Laboratory data

ThRu2 (powder, for Ru, 4.2 K) | experimental | quadrupole splitting 0.26 mm/s
FeS2 (Pa-3, powder, pyrite, minor phase in ball-milled Fe-S mixture, for Fe, 298 K) | experimental | quadrupole splitting 0.62 mm/s
KOsO3N (189Os 69.6 keV transition, given as e2qQ/4 of the 3/2 ground state, for Os) | experimental | quadrupole splitting 0.83 mm/s
OsO2 (188Os 155.02 keV line, as eQVzz/4, asymmetry taken as zero, for Os) | experimental | quadrupole splitting 1.51 mm/s
KFeF3 (stress-free, for Fe, 77 K) | experimental | quadrupole splitting 0.41 mm/s
Fe3(PO4)2(H2O)8 (Fe site 2, for Fe, 295 K) | experimental | quadrupole splitting 2.98 mm/s
FeSO4(H2O)7 (for Fe, 298 K) | experimental | quadrupole splitting 3.2 mm/s
FeCO3 (siderite, for Fe, 298 K) | experimental | quadrupole splitting 1.79 mm/s
UTe3O9 (for Te, 80 K) | experimental | quadrupole splitting 7.48 mm/s
Fe2SiO4 (Fd-3m, γ, spinel, minor Fe3+; quenched from 8 GPa, for Fe, 298 K) | experimental | quadrupole splitting 0.37 mm/s
BaFe12O19 (powder, hexaferrite, 12k site, magnetic sextet, for Fe, 300 K) | experimental | quadrupole splitting 0.4 mm/s
Fe9O3(Si6O17)(OH)5 (P21/c, deerite, Fe2+-Fe3+ electron exchange, inner doublet; natural sample, minor Mg, Al, for Fe, 295 K) | experimental | quadrupole splitting 0.98 mm/s
NaFeF4 (crystalline, for Fe) | experimental | quadrupole splitting 0.69 mm/s
Ca2.93Mn0.03Na0.03Mg0.07Al0.10Ti0.44Fe1.67Si2.74O12 (powder, garnet, Fe3+ at octahedral Y site, for Fe, 298 K) | experimental | quadrupole splitting 0.597 mm/s
FeTe0.95 (powder, doublet II of two, for Fe, 298 K) | experimental | quadrupole splitting 0.58 mm/s
FeAs2 (löllingite, octahedral Fe2+, for Fe, 298 K) | experimental | quadrupole splitting 1.65 mm/s
MgO (periclase, Fe3+ dopant in MgO, for Fe) | experimental | quadrupole splitting 0.74 mm/s
FeCl2(H2O)9 (powder, low temperature, crystallized from frozen solution, for Fe) | experimental | quadrupole splitting 3.73 mm/s
LiFePO4 (triphylite, natural mineral, high-spin Fe(II), for Fe) | experimental | quadrupole splitting 2.957 mm/s
FeN0.105 (austenite (fcc), Fe with 2 N in first shell, m in second; ordered-structure fit, for Fe) | experimental | quadrupole splitting 0.95 mm/s
Fe4.2Co0.1Ni4.7S8 (pentlandite, tetrahedral site, for Fe, 298 K) | experimental | quadrupole splitting 0.32 mm/s
Gd3Fe28.0Cr1.0 (Fe site group 4 of 4, for Fe, 4.2 K) | experimental | quadrupole splitting 0.2 mm/s
Ga13.3Te81.7Fe5 (amorphous, rapidly quenched, for Fe, 298 K) | experimental | quadrupole splitting 0.39 mm/s
TeI4 (for Te, 80 K) | experimental | quadrupole splitting 3 mm/s